Experimental results

[experimental] NbO (within Nb6 octahedral clusters, for Nb-Nb): bond length = 2.98 Å
[experimental] NaCl (Fm-3m, rock salt, for Na-Cl, 298 K): bond length = 2.814 Å
[experimental] La0.6Ca0.4MnO3 (La-O2 bond, for La-O): bond length = 2.458 Å
[experimental] Ca19MgNa2(PO4)14 (R3c, powder, mean over 6-coordinated Na site, for Na-O): bond length = 2.6745 Å
[experimental] PbGd3Nb6Cl15O6 (shortest, inner Cl, for Nb-Cl): bond length = 2.4967 Å
[experimental] LiCo6Ge6 (P6/mmm, for Li-Co): bond length = 3.18 Å
[experimental] Mg2P2O7 (P21/c, α, to bridging oxygen of diphosphate, for P-O, 298 K): bond length = 1.61 Å
[experimental] Rh (α (cubic), for Rh-Rh): bond length = 2.689 Å
[experimental] NaNO2 (for Na-N, 298 K): bond length = 2.59 Å
[experimental] As (R-3m, for As-As): bond length = 2.5 Å
[experimental] Zr70Ni10Pt20 (icosahedral quasicrystal, for Pt-Pt): bond length = 3.25 Å
[experimental] CaSO4(H2O)2 (water H2, for O-H): bond length = 0.98 Å
[experimental] Sc (for Sc-Sc): bond length = 3.26 Å
[experimental] Mo6Br12(H2O)2 (I4/m, tetragonal, for Mo-Mo): bond length = 2.64 Å
[experimental] LiNH2BH3 (Pbca, α, for Li-N): bond length = 2.02 Å
[experimental] N3P3F6 (exocyclic bond, for P-F): bond length = 1.52 Å